By experiment, one obtains for NdCl3(H2O)6 (monoclinic) a unit cell of a = 8.01 Å, b = 6.58 Å, c = 9.72 Å.

Measurements on ZrC (Fm-3m, NaCl type) yield a unit cell of a = 4.69 Å.

Measurements on Sr3(PO4)2 (rhombohedral, hexagonal axes) yield a unit cell of a = 5.39 Å, c = 19.79 Å.

Measurements on Rh2O3 (Rh2O3(III), orthorhombic corundum-related) yield a unit cell of a = 5.15 Å, b = 5.44 Å, c = 14.71 Å.

Measurements on OsBiSe (arsenopyrite type, 298 K) yield a unit cell of a = 6.52 Å, b = 6.46 Å, c = 6.57 Å.

Measurements on SrGeOSe2 (orthorhombic) yield a unit cell of a = 4.65 Å, b = 8.31 Å, c = 12.42 Å.

By experiment, one obtains for Mg51Zn20 a unit cell of a = 14.08 Å, b = 14.49 Å, c = 14.03 Å.

By experiment, one obtains for TlSr2Ca2Cu3O9 (Tl-1223, oxygen-deficient, O9-delta) a unit cell of a = 3.81 Å, c = 15.3 Å.